Reported measurements

Mg3(AsO4)2(H2O)8 (hoernesite) | measured | density 2.6 g/cm³
AlPO4 (P3121, berlinite, calculated from X-ray cell) | measured | density 2.6 g/cm³
MnSi (cubic) | measured | density 5.8 g/cm³
CuSeO4(H2O)5 | measured | density 2.6 g/cm³
Fe(H2O)2BP2O8(H2O) (hexagonal, calculated from X-ray cell) | measured | density 2.5 g/cm³
CaSiO3 (wollastonite) | measured | density 2.9 g/cm³
CaHPO4 (P-1, monetite, calculated from X-ray cell) | measured | density 2.9 g/cm³
Ga (specific gravity, purified sample, 1870s measurement) | measured | density 5.9 g/cm³
Ti3P | measured | density 4.6 g/cm³
NaCoBP2O8(H2O) (monoclinic, calculated from X-ray cell) | measured | density 2.9 g/cm³
MgAl2O4 (Fd-3m, spinel) | measured | density 3.6 g/cm³
Cr (electrodeposited at 85 C, annealed at 1200 C) | measured | density 7.2 g/cm³
FeAsS (P-1, arsenopyrite, 298 K) | measured | density 6.2 g/cm³
Hg2Cl2 (298 K) | measured | density 7.2 g/cm³
In1.9As0.1Se3 (hexagonal, calculated from lattice parameters) | measured | density 6 g/cm³
SnI4 (Pa-3, cubic, 293 K) | measured | density 4.6 g/cm³